Reported measurements

As measured, CsF (Fm-3m, NaCl structure, 603 to 823 K) is found to have an activation energy of ionic conduction of 0.85 eV.

As measured, La1.98Ca0.02Ce1.5Zr0.5O7 (protonic, wet air (pH2O 0.025 bar), at or below 500 C, oxygen content nominal, for H) is found to have an activation energy of ionic conduction of 0.97 eV.